According to lab measurements, Nd2Te5 (Nd2Te5 type) has a unit cell of a = 4.38 Å.

According to lab measurements, Cd5Ca5(PO4)6F2 (P63/m, apatite) has a unit cell of c = 6.71 Å.

According to lab measurements, NbF4 (I4/mmm, tetragonal) has a unit cell of a = 4.082 Å, c = 8.161 Å.

According to lab measurements, Ni48Mn39In9Si4 (polycrystal, 10M monoclinic martensite, as-spun ribbon, 298 K) has a unit cell of a = 4.411 Å, b = 5.9 Å, c = 21.258 Å.

In the laboratory, Mg2SiO4 (powder, forsterite, Pbnm setting) shows a unit cell of a = 4.753 Å, b = 10.199 Å, c = 5.981 Å.

According to lab measurements, Co5.25(OH)9(NO3)1.5 (green basic cobalt nitrate IIIα, disordered double-layer structure, disordered layers, idealised composition) has a unit cell of a = 3.13 Å.

According to lab measurements, Sr(Fe0.5U0.5)O3 (Fm-3m, (NH4)3FeF6 type) has a unit cell of a = 8.11 Å.

According to lab measurements, NiFe0.5Cr1.5O4 (polycrystal, spinel, second sample, quenched, 298 K) has a unit cell of a = 8.306 Å.

According to lab measurements, URhAl (P-62m, Fe2P type, along c) has a unit cell of c = 4.019 Å.

In the laboratory, Ba2Zn2Fe12O22 (Y-type hexagonal ferrite) shows a unit cell of a = 5.88 Å, c = 43.56 Å.

In the laboratory, Sb2(P2O7)2 (α) shows a unit cell of a = 8.088 Å, b = 16.015 Å, c = 8.135 Å.

According to lab measurements, Cu2ZnSnS4 (I-4, kesterite) has a unit cell of a = 5.432 Å, c = 10.84 Å.

In the laboratory, YBa2Cu3O6.91 (orthorhombic) shows a unit cell of a = 3.818 Å, b = 3.884 Å, c = 11.687 Å.

According to lab measurements, PbSeO4 (monoclinic) has a unit cell of a = 7.154 Å, b = 7.407 Å, c = 6.954 Å.

According to lab measurements, K2Mg(SO4)2(H2O)4 (leonite) has a unit cell of a = 11.78 Å, b = 9.53 Å, c = 9.88 Å.

According to lab measurements, Fe(ClO4)2(H2O)6 (H4_11 (Mg(ClO4)2(H2O)6 type), pseudo-hexagonal cell) has a unit cell of a = 15.58 Å, c = 5.24 Å.

According to lab measurements, CuAl2O4 (Fd-3m, spinel) has a unit cell of a = 8.078 Å.

In the laboratory, ZnGd2Mn2Ge3O12 (Ia-3d, powder, garnet) shows a unit cell of a = 12.427 Å.

In the laboratory, Rb2PdCl4 (P4/mmm, tetragonal) shows a unit cell of a = 7.27 Å.

In the laboratory, Pr (P63/mmc, α, h.c.p.) shows a unit cell of a = 3.672 Å, c = 11.835 Å.

According to lab measurements, CeTe (Fm-3m, rock-salt) has a unit cell of a = 6.35 Å.

According to lab measurements, Nb17O42F (monoclinic) has a unit cell of a = 21.09 Å, b = 3.827 Å, c = 23.02 Å.

In the laboratory, Ni0.8Fe0.2 (Fm-3m, film, fcc, 298 K) shows a unit cell of a = 3.573 Å.

According to lab measurements, NiHf2 has a unit cell of a = 6.405 Å, c = 5.252 Å.